{"formula": "Co(NH3)5(S2O3)Cl(H2O) (Pnma, for Co-S)", "source": "measured", "bond length [Å]": 2.286}
{"formula": "MnUO4 (Imma, Mn-O(2), shortest Mn-O, for Mn-O, 298 K)", "source": "measured", "bond length [Å]": 2.06}